Reported measurements

According to lab measurements, CaSO4(H2O)2 (gypsum, 298 K) has a formation enthalpy of -2022.6 kJ/mol.
According to lab measurements, HgI2 (α (red, tetragonal), 298.15 K) has a formation enthalpy of -105.4 kJ/mol.
According to lab measurements, TiN (film, fcc, 298 K) has a formation enthalpy of -336.88 kJ/mol.
In the laboratory, LaNi4Al (P6/mmm, CaCu5 type, 298 K) shows a formation enthalpy of -246.8 kJ/mol.
According to lab measurements, NbBr5 (orthorhombic, 298 K) has a formation enthalpy of -556.1 kJ/mol.
In the laboratory, NiAl (β) shows a formation enthalpy of -134 kJ/mol.
In the laboratory, CrCl2 (298 K) shows a formation enthalpy of -405.8 kJ/mol.
According to lab measurements, Ag2S (β, 298 K) has a formation enthalpy of -29.3 kJ/mol.
In the laboratory, TiC (Fm-3m, NaCl type) shows a formation enthalpy of -184.2 kJ/mol.
In the laboratory, ZnF2 (298 K) shows a formation enthalpy of -736.4 kJ/mol.
In the laboratory, Ti2O3 (α, 298 K) shows a formation enthalpy of -1518 kJ/mol.
According to lab measurements, CaNb2O6 (298 K) has a formation enthalpy of -2675.2 kJ/mol.
In the laboratory, SnO2 (P42/mnm, cassiterite, 298 K) shows a formation enthalpy of -580.7 kJ/mol.
According to lab measurements, CaSiO3 (wollastonite, 298 K) has a formation enthalpy of -1634.8 kJ/mol.
In the laboratory, HoI3 (298 K) shows a formation enthalpy of -594 kJ/mol.
In the laboratory, BaHAsO4(H2O) (orthorhombic, 298 K) shows a formation enthalpy of -1722 kJ/mol.